Laboratory data

compound, source, density [g/cm³]
AuH(NO3)4(H2O)3 (triclinic), experimental, 2.84
La6CoGe2S14 (hexagonal), experimental, 4.608
"IrSb3 (Im-3, skutterudite, 298 K)", experimental, 9.35
"Ir (Fm-3m, fcc, 293 K)", experimental, 22.35
NbP (β-NbP), experimental, 6.48
"Ca2B6O11(H2O)5 (colemanite, printed as specific gravity)", experimental, 2.4
"Ca3(PO4)2 (powder, described as amorphous powder)", experimental, 3.14
"SiC (ceramic, engineering ceramic, approximate)", experimental, 3.2
"Tl4Ge4Se10 (C2/c, Tl4Ge4S10 type, X-ray density)", experimental, 6
Cu2ZnSnSe4 (calculated from measured lattice parameters), experimental, 5.643
"PbSnS3 (orthorhombic, calculated from X-ray cell)", experimental, 6.01
"Co (hexagonal, 293 K)", experimental, 8.79
"Bi0.85Pr0.15FeO3 (ceramic, X-ray density, nominal composition, minor impurity phases present)", experimental, 8.19
FeAs2, experimental, 7.38
Mo, experimental, 10.09
CdHAsO4(H2O) (288 K), experimental, 4.164
"TiO2 (I41/amd, anatase, pigment, from specific gravity)", experimental, 3.9
CdS (Ag-activated), experimental, 4.8
Ca4Al6O13(H2O)3, experimental, 2.71
"NiFe2O4 (Fd-3m, trevorite, observed specific gravity, natural mineral)", experimental, 5.164
"La2.16Er1.84Ge3S12 (trigonal, calculated from X-ray cell)", experimental, 4.788
ZnGeP2 (chalcopyrite), experimental, 4.175
"Be (polycrystal, grade I-70A, contains minor BeO)", experimental, 1.85
"CdEr4S7 (C2/m, monoclinic)", experimental, 6.57
"Ga2S3 (monoclinic, 298 K)", experimental, 3.7
"Na2SO4(H2O)10 (monoclinic, 298 K)", experimental, 1.464
"B2H6 (solid diborane, 90 K)", experimental, 0.577
"Na3AlF6 (cryolite, given as specific gravity)", experimental, 2.95
Al2PO4(OH)3 (augelite), experimental, 2.704
"MnGaF5 (Cmmm, α, MnCrF5 type, 297 K)", experimental, 4.09
Al4C3, experimental, 2.99
"TiO (crystal contains vacancies, below X-ray density)", experimental, 4.92